- Se (amorphous, red amorphous, at 3 cm wavelength): static permittivity (experimental) 6.37
- KI (Fm-3m, NaCl structure, at 1 MHz, 295 K): static permittivity (experimental) 5.12
- ZrO2 (ceramic, 293 K): static permittivity (experimental) 16
- TiO2 (amorphous, film, 3.5-26 nm film, O2-plasma oxidised at 180 C): static permittivity (experimental) 20